With an energy gap of approximately 0.08 eV, CeRu4P12 is a narrow-gap material. Ge13Lu3Ru4 is a metal, with no energy gap. LaRu2 is a metal, with no energy gap. The valence and conduction bands of RuSe2 are separated by 0.9 eV. Another example is RuP4, with an energy gap of around 0.38 eV. LaRu2Si2 has an energy gap of 0 eV. It is a metal.